The conduction band of cesium silver antimony bromide (Cs₂AgSbBr₆) lies 1.64 eV above its valence band.

The band gap in Ag₈GeS₆ amounts to around 1.39 eV.

AgZnPS₄ (E_g = 2.76 eV) is a semiconductor.

The valence and conduction bands of silver aluminate (AgAlO₂) are separated by 2.95 eV.